composition & method & unit cell \\
\hline
CeRh (CrB type) & experiment & c = 4.153 Å \\
Sm3TaO7 (pyrochlore-type cell, probably defect fluorite structure) & experiment & a = 10.72 Å \\
CdIn2Se4 (P-42m, α, 300 K) & experiment & a = 5.81 Å, c = 5.81 Å \\
Cd0.66Mn2.34Fe(PO4)3 (alluaudite, 293 K) & experiment & a = 12.156 Å, b = 12.623 Å, c = 6.431 Å \\
PbIn2S4 (monoclinic) & experiment & a = 12.67 Å, b = 3.98 Å, c = 14.35 Å \\
Fe20C9 (monoclinic, Pd5B2 type) & experiment & a = 11.562 Å, b = 4.57 Å, c = 5.06 Å \\
ErCl3(H2O)6 (298 K) & experiment & c = 7.84 Å \\
AlCo (β, cP2) & experiment & a = 2.87 Å \\
BaPr2Se4 (I-43d, Th3P4 type) & experiment & a = 9.15 Å \\
Hf & experiment & a = 3.2 Å \\
FeSb (P63/mmc, NiAs type) & experiment & a = 4.068 Å \\
Bi2Mn4O10 & experiment & a = 7.54 Å \\
Ni49.8Mn29.6Ga20.6 (14M martensite, pseudo-orthorhombic axes) & experiment & a = 6.22 Å, b = 5.79 Å, c = 5.46 Å \\
U (α) & experiment & a = 2.854 Å, b = 5.868 Å, c = 4.958 Å \\
La (P63/mmc, α-La) & experiment & a = 3.774 Å, c = 12.171 Å \\
TaSe2 (3R) & experiment & c = 19.1 Å \\